Values from experiment

Measurements on CdEr2S4 (Fd-3m, spinel) yield a unit cell of a = 11.1 Å.

By experiment, one obtains for InN (F-43m, zincblende, 298 K) a unit cell of a = 5 Å.